Measured properties

In the laboratory, PbZr0.52Ti0.48O3 (ceramic, doped 0.6 mol% Nb, sintered density 7.51 g/cm3) shows a static permittivity of 1490.

In the laboratory, Bi3NbO7 (ceramic, microwave frequency, sintered at 850 C) shows a static permittivity of 92.

In the laboratory, Ca5(PO4)3OH (hydroxyapatite, synthetic sample, 298 K) shows a static permittivity of 7.5.

In the laboratory, PbTiO3 (mechanically free (constant stress), along polar axis) shows a static permittivity of 190.

In the laboratory, Zr0.8Sn0.2TiO4 (ceramic, at 10 GHz, alkoxide route, sintered at 1600 C) shows a static permittivity of 40.

According to lab measurements, BaSO4 (barite, at radio frequencies, along b) has a static permittivity of 12.

According to lab measurements, CaCO3 (aragonite, along a, 298 K) has a static permittivity of 9.1.

In the laboratory, KI (table mostly at 300 K) shows a static permittivity of 5.1.

According to lab measurements, HfO2 (film) has a static permittivity of 16.

According to lab measurements, Ba3Zn0.6Co0.4Nb2O9 (ceramic, microwave frequency) has a static permittivity of 36.

In the laboratory, Pb0.6Ca0.4(Fe0.5Nb0.5)0.99Zr0.01O3 (ceramic, at microwave (GHz) frequency) shows a static permittivity of 127.

In the laboratory, Sr2LaLiTa2O9 (ceramic, microwave frequency) shows a static permittivity of 25.

In the laboratory, Na0.68Ba0.192Bi0.064K0.064Nb0.68Ti0.32O3 (ceramic) shows a static permittivity of 1850.

In the laboratory, ZnO (P63mc, wurtzite) shows a static permittivity of 8.7.

In the laboratory, K0.47Na0.47Li0.06NbO3 (ceramic, 298 K) shows a static permittivity of 500.

In the laboratory, SiC (6H) shows a static permittivity of 10.

According to lab measurements, TiO2 (P42/mnm, rutile, at 1 MHz, along a, 298 K) has a static permittivity of 86.

According to lab measurements, YAlO3 (perovskite, at microwave frequency) has a static permittivity of 16.

According to lab measurements, CeO2 (at 0.5 to 1.5 MHz, 293 K) has a static permittivity of 21.

According to lab measurements, Si (at 900 GHz, 298 K) has a static permittivity of 12.

In the laboratory, Ba0.4Na0.2NbO3 (mm2, clamped, along c) shows a static permittivity of 30.

According to lab measurements, Al2O3 (R-3c, sapphire, in the basal plane, 1073 K) has a static permittivity of 10.

According to lab measurements, BaWO4 (ceramic, scheelite, microwave frequency) has a static permittivity of 8.1.

In the laboratory, Ho2BaCuO5 (at 10.48 GHz) shows a static permittivity of 15.